Values from experiment

[measured] Mo (for Co): diffusion prefactor D0 = 18 cm²/s
[measured] Ca3Al2(SiO4)3 (Ia-3d, grossular, for O, 673 to 1073 K): diffusion prefactor D0 = 1.3e-12 cm²/s
[measured] ZnSb (for Sn, 588 to 673 K): diffusion prefactor D0 = 3.2e-09 cm²/s
[measured] GaP (for Fe, 1253 to 1453 K): diffusion prefactor D0 = 0.16 cm²/s